Experimental results

- MgSeO4 (powder, 298.15 K): formation enthalpy (experimental) -971 kJ/mol
- CaSO4(H2O)0.5 (hemihydrate, 298 K): formation enthalpy (experimental) -1580 kJ/mol
- NaHSO4 (triclinic): formation enthalpy (experimental) -1120 kJ/mol
- CeN (Fm-3m, rock salt): formation enthalpy (experimental) -326 kJ/mol
- NaOH (298 K): formation enthalpy (experimental) -428 kJ/mol
- TaCl4 (298 K): formation enthalpy (experimental) -711 kJ/mol
- CdO (298 K): formation enthalpy (experimental) -258 kJ/mol
- Sb2O3 (Pccn, valentinite, 298.15 K): formation enthalpy (experimental) -706 kJ/mol
- CoI2 (hexagonal, 298 K): formation enthalpy (experimental) -86 kJ/mol
- AlSb (F-43m, zincblende, 300 K): formation enthalpy (experimental) -50 kJ/mol
- HgO (yellow, 298.15 K): formation enthalpy (experimental) -90 kJ/mol
- NiS (precipitate, second crystalline form, 298 K): formation enthalpy (experimental) -74 kJ/mol
- LiH (Fm-3m, rock-salt, 298 K): formation enthalpy (experimental) -90 kJ/mol
- BiI3 (298 K): formation enthalpy (experimental) -151 kJ/mol
- Na0.96Al0.96Si2.04O6(H2O) (analcime, 298 K): formation enthalpy (experimental) -3300 kJ/mol
- Na4P2O7(H2O)10 (298.15 K): formation enthalpy (experimental) -6140 kJ/mol
- Th3P4 (298 K): formation enthalpy (experimental) -1140 kJ/mol
- C8K: formation enthalpy (experimental) -32 kJ/mol
- XeF4 (solid): formation enthalpy (experimental) -260 kJ/mol
- CuS (298 K): formation enthalpy (experimental) -49 kJ/mol
- BaCO3 (Pnma, witherite, 298 K): formation enthalpy (experimental) -1220 kJ/mol
- ZnO2: formation enthalpy (experimental) -300 kJ/mol
- SrSO4 (298 K): formation enthalpy (experimental) -1440 kJ/mol
- Se (amorphous, glassy): formation enthalpy (experimental) 5.4 kJ/mol
- NH4HSO4 (298 K): formation enthalpy (experimental) -1030 kJ/mol
- MgSeO4(H2O)4 (298 K): formation enthalpy (experimental) -2190 kJ/mol
- KAlSi3O8 (sanidine, 298 K): formation enthalpy (experimental) -3960 kJ/mol
- Ca3Ti2O7 (298 K): formation enthalpy (experimental) -4000 kJ/mol
- CuSO4(H2O) (298.15 K): formation enthalpy (experimental) -1080 kJ/mol
- SeO3 (298.15 K): formation enthalpy (experimental) -163 kJ/mol
- SrS (298 K): formation enthalpy (experimental) -472 kJ/mol
- P4S3 (298 K): formation enthalpy (experimental) -225 kJ/mol